## Ce2Au3Sn6 (Cmcm, polycrystal, La2Zn3Ge6 type)
Lab-measured results
magnetic order: antiferromagnetic

## NdPt2
Lab-measured results
magnetic order: ferromagnetic

## Eu0.8Y0.2MnO3 (cone-like, incommensurate modulation)
Lab-measured results
magnetic order: antiferromagnetic

## Mn0.8Ti0.8Fe0.4O3 (ilmenite)
Lab-measured results
magnetic order: ferrimagnetic